Experimental results

AgF2 (Pbca, orthorhombic, for Ag, 4.2 K) | measured | ordered moment 0.66 μB
Fe4N (perovskite type, Fe(f) site, for Fe) | measured | ordered moment 2 μB
AlCr2 (I4/mmm, β, low-temperature limit, for Cr) | measured | ordered moment 0.92 μB
MnGeO3 (Pbca, orthopyroxene (enstatite type), second Mn sublattice, for Mn, 4.2 K) | measured | ordered moment 4 μB
Tb3Fe5O12 (garnet, sites C1 and C'1 equal, for Tb, 283 K) | measured | ordered moment 1.1 μB
NpNi2 (polycrystal, Laves phase, for Np, 5 K) | measured | ordered moment 1.2 μB
Dy2Co7B3 (2e site, for Dy, 2 K) | measured | ordered moment 8.7 μB
TlFeSe2 (C2/m, moment perpendicular to chain, for Fe) | measured | ordered moment 2.1 μB
Mn2Sb (Mn(II) site, for Mn, 298 K) | measured | ordered moment 2.9 μB
NdMnSi2 (Cmcm, TbFeSi2 type, for Nd) | measured | ordered moment 1.8 μB
Fe4N (cubic metallic perovskite, face-centred Fe site, for Fe) | measured | ordered moment 2 μB
FeMnAs (for Mn) | measured | ordered moment 3.6 μB
Sr2IrO4 (K2NiF4 type, component along b only, canted antiferromagnet, for Ir, along b) | measured | ordered moment 0.049 μB
NdBa2Cu3O6.1 (Cu1 site, for Cu, in the basal plane) | measured | ordered moment 0.34 μB
Yb2Cu2O5 (for Yb) | measured | ordered moment 1.4 μB
UO2 (Fm-3m, for U) | measured | ordered moment 1.7 μB